In the laboratory, Pb0.8Sr0.2Nb2O6 (ceramic) shows a static permittivity of 440.
In the laboratory, CaCO3 (R-3c, calcite, at about 100 MHz, in the basal plane) shows a static permittivity of 8.5.
In the laboratory, SiO2 (tridymite) shows a static permittivity of 3.8.
In the laboratory, BaTiO3 (randomly oriented crystals, approximate, 298 K) shows a static permittivity of 1200.
According to lab measurements, HfO2 (average value for high-k gate dielectric) has a static permittivity of 25.
According to lab measurements, BN (film, RF sputtered) has a static permittivity of 4.
According to lab measurements, BaF2 (Fm-3m, fluorite, 80 K) has a static permittivity of 6.6.
According to lab measurements, Pb(Zn0.3183Nb0.6367)Ti0.045O3 (constant stress (free), along a) has a static permittivity of 3100.
According to lab measurements, BaTiO3 (ceramic, constant stress, along poling direction) has a static permittivity of 1700.
In the laboratory, YbTiTaO6 (ceramic, euxenite, at microwave frequency) shows a static permittivity of 19.
According to lab measurements, Bi12GeO20 (point group 23) has a static permittivity of 38.
According to lab measurements, Gd2O3 (approximate) has a static permittivity of 12.
In the laboratory, CaCO3 (R-3c, calcite, along c) shows a static permittivity of 8.
In the laboratory, PbS (galena, 298 K) shows a static permittivity of 200.
In the laboratory, Si shows a static permittivity of 12.
In the laboratory, NaCl (halite) shows a static permittivity of 6.